- SnO2 (film, 7e+20 carriers per cm³, Sb-doped, spray-deposited, Hall): electron mobility (measured) 10 cm²/(V s)